Reported measurements

compound & method & Debye temperature [K] \\
\hline
Mg3Al2Si3O12 (elastic, 298 K) & experiment & 788 \\
Fe (fit at T near theta/2, calorimetric) & experiment & 460 \\